Experimental results

SiC (α, 298 K) | experimental | standard entropy 3.9 cal/(mol K)
P4O10 (hexagonal (H form), 298.15 K) | experimental | standard entropy 55 cal/(mol K)
Mn3Si (298 K) | experimental | standard entropy 25 cal/(mol K)
Ba(ClO2)2 (298 K) | experimental | standard entropy 47 cal/(mol K)
Cs (298 K) | experimental | standard entropy 20 cal/(mol K)
HgO (montroydite, 298 K) | experimental | standard entropy 17 cal/(mol K)
NaAlSi2O6(H2O) (analcite, 298 K) | experimental | standard entropy 56 cal/(mol K)
B (amorphous, 298 K) | experimental | standard entropy 1.6 cal/(mol K)
ThC1.98 (298.15 K) | experimental | standard entropy 16 cal/(mol K)
Pr (hexagonal) | experimental | standard entropy 17 cal/(mol K)
Pd4Se (P-421c, 298.15 K) | experimental | standard entropy 48 cal/(mol K)
As2O5 (298 K) | experimental | standard entropy 25 cal/(mol K)